Measured properties

[measured] PbTe (Fm-3m, rock-salt, band edge, L point, longitudinal): electron mass = 0.24 m_e
[measured] AgBr (weighted average over directions): electron mass = 0.29 m_e
[measured] InSb (cubic, 300 K): electron mass = 0.013 m_e
[measured] CuBr (F-43m, zinc blende): electron mass = 0.23 m_e
[measured] Si: electron mass = 0.25 m_e
[measured] Al0.48In0.52As (F-43m, zincblende): electron mass = 0.083 m_e
[measured] GaAs (F-43m, sphalerite, density-of-states, 300 K): electron mass = 0.063 m_e
[measured] SiC (4H, conductivity): electron mass = 0.36 m_e
[measured] InAs (zone centre): electron mass = 0.023 m_e
[measured] Ge (Fd-3m, diamond, transverse): electron mass = 0.081 m_e
[measured] In2O3 (density-of-states): electron mass = 0.3 m_e
[measured] Pb0.992Ge0.008Te (film, rhombohedral, cyclotron mass, oblique L valleys, B parallel c, spin down-down transition, n-type, 2 K): electron mass = 0.045 m_e
[measured] Ge (<111> minimum, longitudinal): electron mass = 1.6 m_e
[measured] KBr (polaron): electron mass = 0.7 m_e
[measured] Ag2Te (Fm-3m, β): electron mass = 0.11 m_e
[measured] As2Te3 (300 K): electron mass = 0.36 m_e
[measured] GaAs (Gamma valley): electron mass = 0.063 m_e
[measured] GaAs (band edge): electron mass = 0.067 m_e
[measured] Si (density-of-states, 300 K): electron mass = 1.078 m_e
[measured] Sn (gray tin, light electron, 300 K): electron mass = 0.024 m_e
[measured] Te (in the basal plane, 300 K): electron mass = 0.1 m_e
[measured] Si (diamond structure, longitudinal): electron mass = 0.9163 m_e
[measured] Cu2O (Pn-3m, cuprite, bare mass after polaron correction): electron mass = 0.93 m_e
[measured] CdIn2Te4 (approximate, nearly independent of composition across the CdIn2Se4-CdIn2Te4 alloys): electron mass = 0.15 m_e